Laboratory data

compound	Vickers hardness (experimental) [kgf/mm²]
Rh0.537Ni0.463 (polycrystal, annealed at 1000 C, 33 wt% Ni)	195
ZrC (Fm-3m, NaCl type)	2840
Ag2Se (naumannite)	148
Mo0.952Hf0.048 (411 K)	278
Mg (polycrystal, 98.5% purity, hot extruded at 250 C, microhardness)	37.4
Pt0.848Ir0.152 (annealed, composition converted from wt%, 273.15 K)	160
Al2O3 (ceramic, 99% alumina, HV0.1)	1900
KH2PO4 (I-42d, KDP structure, along a)	145.5
Ag (polycrystal, 99.97% purity, 673 K)	17
FeO(OH) (goethite, 100 g load)	667
Sm (microhardness)	78
Ag0.789Mn0.211 (12.0 wt% Mn)	58